Laboratory data

Experiment gives Ti0.56Nb0.44 (95% cold worked, aged 10 h at 350-400 C class treatment (400 C)) a Young's modulus of 82.8 GPa.
Experiment gives B (fibre) a Young's modulus of 380 GPa.
Experiments find that Be3Al2Si6O18 (beryl, along c) has a Young's modulus of 205.9 GPa.
Experiments find that SiC (293 K) has a Young's modulus of 386.38 GPa.
Experiments find that W (along [111]) has a Young's modulus of 392 GPa.
Experiment gives Fe (whisker, along [111]) a Young's modulus of 294 GPa.
Experiments find that Nb2O5 (ceramic, hot pressed, approximate value, 1273 K) has a Young's modulus of 125 GPa.
Experiment gives ZrSiO4 (I41/amd, ceramic, zircon, fired at 1520 C, maximum versus firing temperature, 298 K) a Young's modulus of 242 GPa.
Experiment gives Al2O3 (R-3c, polycrystal, α, commercial sol-gel fibre, 80 nm grains) a Young's modulus of 373 GPa.
Experiment gives Al2O3 (ceramic, α, purity above 99.97%) a Young's modulus of 380 GPa.
Experiment gives TiC (whisker, along its axis) a Young's modulus of 496 GPa.
Experiment gives Er (hcp, 300 K) a Young's modulus of 69.9 GPa.
Experiments find that Sn (polycrystal, recrystallised, fine-grained) has a Young's modulus of 44.33 GPa.
Experiment gives C (graphite, whisker, along whisker axis) a Young's modulus of 980 GPa.
Experiment gives SiO2 (amorphous) a Young's modulus of 70.61 GPa.
Experiment gives TiC (ceramic, cubic) a Young's modulus of 430 GPa.
Experiment gives CdTe a Young's modulus of 36.52 GPa.
Experiments find that (Ni0.75Si0.08B0.17)99Al1 (amorphous, melt-spun wire) has a Young's modulus of 151 GPa.
Experiment gives Ti (polycrystal, commercial-purity titanium, grades 1 and 2, 588.7 K) a Young's modulus of 86.9 GPa.
Experiments find that ZnO (P63mc, wurtzite, average computed from measured stiffnesses) has a Young's modulus of 115 GPa.
Experiment gives BaTiO3 a Young's modulus of 100 GPa.
Experiments find that Y2O3 (ceramic, cubic) has a Young's modulus of 174 GPa.
Experiment gives B4C (whisker, along its axis) a Young's modulus of 448 GPa.
Experiment gives BaTiO3 (ceramic) a Young's modulus of 190 GPa.
Experiment gives AlB2 (platelets, tensile, in platelet plane) a Young's modulus of 500 GPa.
Experiments find that Cu (storage modulus, DMA reference material, 294 K) has a Young's modulus of 114 GPa.
Experiments find that Fe (Fm-3m, austenite (fcc), 1208 K) has a Young's modulus of 117 GPa.
Experiment gives SiC (ceramic, α, sintered, fully dense, approximate, 298 K) a Young's modulus of 410 GPa.
Experiment gives Cu (typical engineering value) a Young's modulus of 125 GPa.
Experiments find that TiZrHfNbCr (polycrystal) has a Young's modulus of 112 GPa.
Experiments find that Al2O3 (ceramic) has a Young's modulus of 378 GPa.
Experiments find that Ti (hcp) has a Young's modulus of 112 GPa.